Reported measurements

Q: What refractive index has been measured for CsGd(SO4)2(H2O)4 (P21/c, at 435 nm, greatest principal value)?
A: 1.6.

Task: give the experimental result for TiO2 (P42/mnm, at 589 nm, rutile, polarization-averaged).
Answer: refractive index 2.7

Q: What refractive index has been measured for Cr2O3 (film, at 589 nm)?
A: 2.1.

Task: give the experimental result for ScBO3 (R-3c, calcite type, along c).
Answer: refractive index 1.8